Experimental results

- ErCl3: melting point (experimental) 776 °C
- Cr3Si (approximate): melting point (experimental) 1750 °C
- NaF: melting point (experimental) 988 °C
- I2 (base-centered orthorhombic): melting point (experimental) 114 °C
- CuI: melting point (experimental) 606 °C
- UO2(ClO4)2(H2O)6: melting point (experimental) 90 °C
- Pb3Bi2S6 (incongruent): melting point (experimental) 805 °C
- BaNiF4: melting point (experimental) 965 °C